Measured properties

Measurements on Si (double donor, neutral centre S0, substitutional, ground state, for S) yield a defect level below the conduction band of 302 meV. By experiment, one obtains for Ge (for As) a defect level below the conduction band of 14.04 meV. By experiment, one obtains for CdS (donor, for Cl) a defect level below the conduction band of 32.7 meV. Measurements on SiC (4H, donor, hexagonal site (assignment uncertain), for S) yield a defect level below the conduction band of 275 meV. Measurements on Si (donor, neutral, ground state 1s(A1), for P, 10 K) yield a defect level below the conduction band of 45.58 meV. Measurements on SiC (P63mc, 6H, h site, tentative identification, for C vacancy) yield a defect level below the conduction band of 490 meV. Measurements on CdS (interstitial donor, for Li) yield a defect level below the conduction band of 28.6 meV. Measurements on CdTe (film, donor, ionization energy, for In, 1.6 K) yield a defect level below the conduction band of 14.8 meV. By experiment, one obtains for Si (donor, ground state 1s(A1), for Bi, 10 K) a defect level below the conduction band of 71 meV. Measurements on Ge (donor, ground 1s(A1) state, for P) yield a defect level below the conduction band of 12.9 meV. Measurements on ZnSe (F-43m, zincblende, donor, Zn site, 1s ground state, for Ga) yield a defect level below the conduction band of 27.9 meV. By experiment, one obtains for ZnO (shallow donor, crystal heated in Zn vapor and quenched, for Zn interstitial, Hall) a defect level below the conduction band of 51 meV. By experiment, one obtains for ZnO (deep donor, for O antisite on Zn site) a defect level below the conduction band of 340 meV. Measurements on CuInSe2 (chalcopyrite, donor, for In on Cu antisite) yield a defect level below the conduction band of 50 meV. By experiment, one obtains for SiC (P63mc, 6H, donor, hexagonal Si site, for P) a defect level below the conduction band of 80 meV. By experiment, one obtains for SiC (P63mc, 4H, donor, shallower of two levels, for N) a defect level below the conduction band of 50 meV.